Experiment gives Pb2(UO2)3(PO4)2(OH)4(H2O)5 (P21/m, dumontite) a density of 5.65 g/cm³. Experiments find that Cu2(AsO4)(OH) (olivenite) has a density of 4.3 g/cm³. Experiment gives Gd2S3 (γ) a density of 6.15 g/cm³. Experiments find that Al (wire, given as specific gravity) has a density of 2.71 g/cm³. Experiment gives Tl2Pt(CN)4 (X-ray density from cell volume, orthorhombic) a density of 5.44 g/cm³. Experiment gives LuI3 (BiI3 type, doped with 2% Ce) a density of 5.68 g/cm³. Experiments find that Mg4Al4Si2O10(OH)8 (amesite) has a density of 2.71 g/cm³. Experiment gives ErLiF4 (I41/a, scheelite) a density of 5.83 g/cm³. Experiments find that Rb2Sn4S9 (orthorhombic, calculated from X-ray cell) has a density of 3.387 g/cm³. Experiment gives NaF (Fm-3m, rock salt, X-ray density) a density of 2.804 g/cm³. Experiment gives CaTiSiO5 (titanite, natural mineral, from specific gravity) a density of 3.5 g/cm³. Experiments find that MgSiO3 (R-3, ilmenite structure, 298 K) has a density of 3.795 g/cm³. Experiments find that B (R-3m, β-rhombohedral) has a density of 2.33 g/cm³. Experiments find that Pb (Fm-3m, fcc, electrolytic, remelted and hammered, 293 K) has a density of 11.337 g/cm³. Experiments find that Pr (β, cubic, β phase) has a density of 6.64 g/cm³. Experiment gives Al1.20ReSi0.8 (I4/mmm, MoSi2 type, X-ray density) a density of 9.87 g/cm³. Experiment gives FeAlPO5 (monoclinic, calculated from X-ray cell) a density of 3.14 g/cm³. Experiment gives AgFe3(SO4)2(OH)6 (argentojarosite, specific gravity of mineral) a density of 3.65 g/cm³. Experiment gives Fe3C (Pnma, powder, cementite, ferromagnetic, 300 K) a density of 7.68 g/cm³. Experiments find that NiSeO4(H2O) (C2/c, powder, X-ray density, 298 K) has a density of 3.932 g/cm³. Experiments find that Na2Mn5FeAl(PO4)6 (bobfergusonite, monoclinic) has a density of 3.66 g/cm³. Experiment gives Ta2O5 (α, tetragonal) a density of 8.2 g/cm³. Experiment gives Fe2Fe(CN)6 (amorphous, 298 K) a density of 1.601 g/cm³. Experiments find that Pb7Bi4Se13 (monoclinic, calculated from X-ray cell, 298 K) has a density of 7.96 g/cm³.